According to lab measurements, CdSe (at 10600 nm, hexagonal (6mm), in the basal plane, 293 K) has a refractive index of 2.43.
In the laboratory, CuSO4(H2O)5 (at 589 nm, chalcanthite, single listed value) shows a refractive index of 1.54.
In the laboratory, SiO2 (at 589 nm, low quartz, mean index) shows a refractive index of 1.547.
According to lab measurements, MnTiO3 (at 589 nm, middle principal value) has a refractive index of 2.481.
According to lab measurements, Na4AlBeSi4O12Cl (at 589 nm, tugtupite, in the basal plane) has a refractive index of 1.496.
In the laboratory, GaAs (film, sputtered, visible) shows a refractive index of 3.8.
In the laboratory, SiO2 (film, typical average film value) shows a refractive index of 1.46.
According to lab measurements, SiO2 (amorphous, fused quartz glass) has a refractive index of 1.46.
According to lab measurements, Ca2FeMn3Si6O18 (at 589 nm, greatest principal value) has a refractive index of 1.707.
In the laboratory, TiO2 (P42/mnm, rutile, rounded value) shows a refractive index of 2.7.
According to lab measurements, NaCl (at 22300 nm) has a refractive index of 1.3403.
In the laboratory, KNO3 (at 589 nm, niter, least principal value) shows a refractive index of 1.34.